Values from experiment

As measured, EuRh6B4 is found to have a Curie temperature of 19 K.
Gd0.8Ho0.2Co5 was studied experimentally, and its Curie temperature equals 1010 K.
As measured, TbAl2 is found to have a Curie temperature of 119 K.
As measured, La0.7Sr0.3Mn0.9Sn0.1O3 is found to have a Curie temperature of 228 K.
As measured, Mn3SbN (perovskite, first-order transition, tetragonal below) is found to have a Curie temperature of 360 K.
As measured, GdIr2 is found to have a Curie temperature of 88 K.
Y3Fe5O12 was studied experimentally, and its Curie temperature equals 563 K.
DyFe0.4Mn1.6 (Fd-3m, powder, C15 (MgCu2 type)) was studied experimentally, and its Curie temperature equals 110 K.
As measured, DyMn2Si2 (low-temperature ferromagnetic phase; antiferromagnetic above this) is found to have a Curie temperature of 37 K.
As measured, La0.603Pr0.067Pb0.33MnO3 is found to have a Curie temperature of 353 K.
Ni (Fm-3m, fcc) was studied experimentally, and its Curie temperature equals 633 K.
Tb0.48Y0.32Sm0.2Fe2 was studied experimentally, and its Curie temperature equals 640 K.
As measured, SrRuO3 (GdFeO3 type, orthorhombic) is found to have a Curie temperature of 165 K.
As measured, Dy (ferromagnetic to antiferromagnetic transition, not to paramagnetic) is found to have a Curie temperature of 85 K.
HoNi1.09Al0.91 was studied experimentally, and its Curie temperature equals 27 K.
As measured, Pd2MnSn is found to have a Curie temperature of 189 K.
Fe2Cr0.98Mn0.02Al (B2 type, disordered) was studied experimentally, and its Curie temperature equals 416 K.
As measured, Ca3Co4O9 (polycrystal, ferrimagnetic transition) is found to have a Curie temperature of 19 K.
Ni1.5FeTi0.5O4 (spinel, approximate) was studied experimentally, and its Curie temperature equals 565 K.
La(Fe0.89Si0.11)13H1.3 (approximate) was studied experimentally, and its Curie temperature equals 291 K.
SrFe12O19 (M-ferrite) was studied experimentally, and its Curie temperature equals 746 K.
CeGa2 (P6/mmm, AlB2 type, antiferromagnetic to ferromagnetic) was studied experimentally, and its Curie temperature equals 8.4 K.
Fe0.93Ru0.07 was studied experimentally, and its Curie temperature equals 933 K.
As measured, SrFe12O19 (P63/mmc, M-type hexaferrite) is found to have a Curie temperature of 731 K.
Ni3B7O13I (boracite type, approximate) was studied experimentally, and its Curie temperature equals 60 K.
La0.825Sr0.175MnO3 (perovskite) was studied experimentally, and its Curie temperature equals 300 K.
Lu2Fe14B was studied experimentally, and its Curie temperature equals 549 K.
Mn2TiO4 (Fd-3m, β, cubic spinel) was studied experimentally, and its Curie temperature equals 78 K.
ZrZn2 (Laves phase) was studied experimentally, and its Curie temperature equals 28 K.
As measured, Fe1.67Ge (P63/mmc, Ni2In type) is found to have a Curie temperature of 485 K.
As measured, Fe3W3N (polycrystal, eta-6 carbide type) is found to have a Curie temperature of 110 K.
As measured, YGdTmGaFe4O12 (Ia-3d, film, garnet, LPE film, nominal composition) is found to have a Curie temperature of 437 K.